Laboratory data

As measured, SiC (F-43m, film, 2.9e+15 carriers per cm³, 3C, undoped n-type CVD epilayer on Si(100), Hall, 298 K) is found to have an electron mobility of 388 cm²/(V s).
As measured, InSb (purest material, drift, 300 K) is found to have an electron mobility of 80000 cm²/(V s).
SiC (P63mc, 4H, drift, 300 K) was studied experimentally, and its electron mobility equals 950 cm²/(V s).
HgTe (approximate, 300 K) was studied experimentally, and its electron mobility equals 20000 cm²/(V s).